{"formula": "TiO2 (2p1/2, for Ti)", "source": "lab-measured", "core-level binding energy [eV]": 464}
{"formula": "ZrO2 (Zr 3d3/2, for Zr)", "source": "lab-measured", "core-level binding energy [eV]": 184.4}
{"formula": "Ga2O3 (powder, 3d5/2, C 1s at 284.6 eV, for Ga)", "source": "lab-measured", "core-level binding energy [eV]": 19.9}
{"formula": "SrO (O 1s, for O)", "source": "lab-measured", "core-level binding energy [eV]": 529}
{"formula": "SiC (F-43m, film, (001) face, 3C, C 1s, bulk component, Si-rich 3x2 surface, for C)", "source": "lab-measured", "core-level binding energy [eV]": 282.9}
{"formula": "Bi (4f7/2, metallic Bi contamination on Cu3BiS3 surface, for Bi)", "source": "lab-measured", "core-level binding energy [eV]": 156.94}
{"formula": "Ag2O (3d5/2, for Ag)", "source": "lab-measured", "core-level binding energy [eV]": 367.7}
{"formula": "MoS2 (film, 3d3/2, for Mo)", "source": "lab-measured", "core-level binding energy [eV]": 232.2}
{"formula": "In (4d5/2, for In)", "source": "lab-measured", "core-level binding energy [eV]": 16.6}
{"formula": "Sb2O3 (3p3/2, for Sb)", "source": "lab-measured", "core-level binding energy [eV]": 767}
{"formula": "NaF (1s, relative to vacuum level, for F)", "source": "lab-measured", "core-level binding energy [eV]": 688.7}
{"formula": "Sb (3s1/2, for Sb)", "source": "lab-measured", "core-level binding energy [eV]": 944}
{"formula": "SiO2 (film, Si 2p (Si4+), thin interlayer between Si and HfO2, for Si)", "source": "lab-measured", "core-level binding energy [eV]": 103.3}
{"formula": "In (4s, for In)", "source": "lab-measured", "core-level binding energy [eV]": 122.9}
{"formula": "SiO2 (amorphous, film, Si 2p, interfacial layer on Si, for Si)", "source": "lab-measured", "core-level binding energy [eV]": 103.4}
{"formula": "MgSeO4 (2p, for Mg)", "source": "lab-measured", "core-level binding energy [eV]": 51.1}
{"formula": "TiO2 (Ti 3p, for Ti)", "source": "lab-measured", "core-level binding energy [eV]": 37}
{"formula": "SnBr2 (Sn 4d, referenced to Au 4f5/2 at 87.0 eV, for Sn)", "source": "lab-measured", "core-level binding energy [eV]": 26}
{"formula": "MoS2 (film, S 2p1/2, in Ce-Ti-doped sputtered coating, C 1s at 284.8 eV, for S)", "source": "lab-measured", "core-level binding energy [eV]": 163.6}
{"formula": "K2Pd(CN)4 (3d3/2, for Pd)", "source": "lab-measured", "core-level binding energy [eV]": 344.3}
{"formula": "TiO2 (2p3/2, for Ti)", "source": "lab-measured", "core-level binding energy [eV]": 458.7}
{"formula": "Al2O3 (2p, surface oxide on Al metal, for Al)", "source": "lab-measured", "core-level binding energy [eV]": 75.3}
{"formula": "Al2O3 (2s, for Al)", "source": "lab-measured", "core-level binding energy [eV]": 120}
{"formula": "Ga (3p3/2, relative to Fermi level, for Ga)", "source": "lab-measured", "core-level binding energy [eV]": 104.2}
{"formula": "RbF (4p, for Rb)", "source": "lab-measured", "core-level binding energy [eV]": 13}
{"formula": "SiO2 (2p, for Si)", "source": "lab-measured", "core-level binding energy [eV]": 103}
{"formula": "Cu2ZnSnS4 (film, 2p1/2, SILAR film, for Cu)", "source": "lab-measured", "core-level binding energy [eV]": 952.05}
{"formula": "Cr(OH)3 (film, O 1s, in outer corrosion film on steel, for O)", "source": "lab-measured", "core-level binding energy [eV]": 531.98}
{"formula": "TeO2 (O 1s, average of database entries, for O)", "source": "lab-measured", "core-level binding energy [eV]": 530.4}
{"formula": "Ag (3d3/2, for Ag)", "source": "lab-measured", "core-level binding energy [eV]": 374.1}
{"formula": "CaV2O6 (V 2p3/2, as-received, for V)", "source": "lab-measured", "core-level binding energy [eV]": 517.4}
{"formula": "NiO (film, 2p3/2, in mixed tribofilm, for Ni)", "source": "lab-measured", "core-level binding energy [eV]": 854.1}